Q: What Debye temperature has been measured for CdSnAs2 (at 0 K, calorimetric)?
A: 281 K.

Q: What Debye temperature has been measured for Re (low-temperature value)?
A: 430 K.

Q: What Debye temperature has been measured for Ni (low-temperature limit, calorimetric)?
A: 477 K.

Q: What Debye temperature has been measured for C4KHg (graphite intercalation compound)?
A: 269 K.

Task: give the experimental result for C (graphite, chosen to fit specific heat at 100-300 K, calorimetric, 100 to 300 K).
Answer: Debye temperature 1500 K

Q: What Debye temperature has been measured for BaF2 (Fm-3m, fluorite, from Hill average velocities, elastic, 295 K)?
A: 278.7 K.

Task: give the experimental result for YS (Fm-3m, NaCl structure, elastic).
Answer: Debye temperature 387 K

Q: What Debye temperature has been measured for Ca3Al2(SiO4)3 (grossular garnet, 1200 K)?
A: 780 K.